## RbNiF3 (P63/mmc, 6H, Rb(2)-F(1), three bonds, for Rb-F)
Experimental results
bond length: 2.896 Å

## PrB6 (Pm-3m, CaB6 type, for Pr-B)
Experimental results
bond length: 3.047 Å

## Co3(PO4)2 (grand mean over phosphate tetrahedra, for P-O)
Experimental results
bond length: 1.538 Å

## Ru(NH3)6I2 (mean metal-ammonia distance, for Ru-N)
Experimental results
bond length: 2.144 Å

## HfC (for Hf-C)
Experimental results
bond length: 2.32 Å

## Ne (Fm-3m, fcc (A1), for Ne-Ne, 4.25 K)
Experimental results
bond length: 3.156 Å

## YF3 (Pnma, orthorhombic, eight nearest F neighbours, for Y-F)
Experimental results
bond length: 2.3 Å

## ZrTe3 (P21/m, ZrSe3 type, monoclinic, shortest anion-anion pair, for Te-Te)
Experimental results
bond length: 2.761 Å